Reported measurements

Experiments find that InP (n-type, donor doping 1e16 cm-3, 300 K) has a breakdown field of 500 kV/cm.
Experiments find that Na0.3995Bi0.5495Ba0.051Ti0.85Mg0.075Hf0.075O3 (ceramic, 0.20 mm thick) has a breakdown field of 370 kV/cm.